Reported measurements

Pr2(SO4)3(H2O)8 (monoclinic, 288 K) | experimental | density 2.8 g/cm³
TiO2 (298 K) | experimental | density 4.2 g/cm³